| compound | unit cell, lab-measured |
|---|---|
| Cu2BaSnS4 (trigonal) | c = 15.833 Å |
| SnBi4Te7 (P-3m1, trigonal) | c = 24.06 Å |
| Po (simple cubic) | a = 3.37 Å |
| Sr2Nb2O7 (powder) | a = 3.954 Å, b = 26.773 Å, c = 5.7 Å |
| LiH (Fm-3m, rock-salt, deuteride, 7LiD isotopic composition, 413 K) | a = 4.089 Å |
| Mg17La2 (P63/mmc, Ni17Th2 type) | c = 10.27 Å |
| GdGaO3 (orthorhombic) | a = 5.322 Å, b = 5.537 Å, c = 7.606 Å |
| PbHo0.5Nb0.5O3 (monoclinic perovskite) | a = 4.16 Å |
| TmFe4B (P6/mmm, CeCo4B type, 298 K) | c = 6.977 Å |
| Mg(UO2)2(PO4)2(H2O)8 (I4/mmm, saléeite, tetragonal) | a = 6.98 Å, c = 19.81 Å |
| Cu2ZnGeS4 (orthorhombic) | b = 6.476 Å |
| La2SnS5 (orthorhombic La2SnS5 type) | a = 11.22 Å, b = 7.915 Å, c = 3.96 Å |